Experimental results

compound & method & formation enthalpy [kJ/mol] \\
\hline
Pr2O3 (298 K) & experiment & -1820 \\
Ag2MoO4 (298.15 K) & experiment & -841 \\
KMg3(AlSi3O10)(OH)2 (phlogopite, 298.15 K) & experiment & -6250 \\
(BiO)2SeO3 (298.15 K) & experiment & -959 \\
MoS2 (298 K) & experiment & -275 \\
MgFe2O4 (magnesioferrite, cubic, 298 K) & experiment & -1430 \\
LiBH4 (298 K) & experiment & -184 \\
Nd2S3 (298 K) & experiment & -1130 \\